## ZrN (298.15 K)
Measured results
heat capacity: 40.46 J/(mol K)

## W (Im-3m, bcc)
Measured results
heat capacity: 24.08 J/(mol K)